Values from experiment

[measured] Zn0.9814Mn0.0186S (P63mc, wurtzite, annealed at 1200 C): unit cell = a = 3.827 Å, c = 6.26 Å
[measured] Ni3S2 (R32, heazlewoodite): unit cell = a = 5.74 Å, c = 7.14 Å
[measured] GeV4S8 (orthorhombic, 25 K): unit cell = a = 6.843 Å, b = 6.799 Å, c = 9.648 Å
[measured] Pd2MnIn (Fm-3m, L2_1): unit cell = a = 6.373 Å